compound	heat capacity (measured) [J/(mol K)]
Cu (polycrystal, oxygen-free copper, 99.9%, 293 K)	24.5
Sn (grey, 298 K)	25.7
NaBr (298 K)	51.38
KBr (298 K)	52.3
Fe1.04Se (β, 298 K)	57.1
Bi (300 K)	25.1
Y (293 K)	26.43
C (Fd-3m, diamond, mean over 0-100 C, 273 to 373 K)	6.25
MgCr2O4 (298 K)	126.8
Sb2O4 (298 K)	114.68
Y2O3 (Ia-3, bixbyite, 300 K)	102
KMg3AlSi3O10F2 (298.15 K)	342.4
Be13U (298.15 K)	242.3
PbSO4 (orthorhombic, 298 K)	103.2
Pt (listed as c_v, 293 K)	25.9
Al2O3 (R-3c, sapphire, 298.15 K)	78.7
ZnS (wurtzite, 298 K)	46
MgO (273 K)	35.2
Th (fcc, 293 K)	27.4
SnSe (polycrystal, 2.2e+15 carriers per cm³, n-type, 1% Sb-doped, sintered nanostructured, 300 K)	52.8
Mg2SiO4 (forsterite)	118
Fe (298 K)	25.15
BaCrO4 (Pnma, 298 K)	120.2
SiO2 (amorphous, silica glass, 296 K)	44.4